Measured properties

formula & method & exciton binding energy [meV] \\
\hline
CdSe (P63mc, wurtzite, direct, B exciton) & experiment & 16 \\
CdS (B exciton) & experiment & 28 \\
CdTe (free exciton) & experiment & 10 \\
Ne (solid) & experiment & 4080 \\
Cu2O & experiment & 150 \\
PbI2 & experiment & 63 \\
GaAs (approximate value) & experiment & 4 \\
ZnO (P63mc, wurtzite, B exciton) & experiment & 57 \\